Measured properties

## SiO2 (P42/mnm, stishovite)
Experimental results
elastic constant C11: 466 GPa

## Ag
Experimental results
elastic constant C11: 131.49 GPa

## Cu
Experimental results
elastic constant C11: 176.2 GPa

## FeS2 (pyrite)
Experimental results
elastic constant C11: 360.9 GPa